| composition | unit cell, lab-measured |
|---|---|
| Na0.63Nd4.37(SiO4)3O0.74F0.26 (P63/m, apatite) | a = 9.553 Å, c = 7.051 Å |
| TaB (orthorhombic) | a = 3.28 Å, b = 8.671 Å, c = 3.156 Å |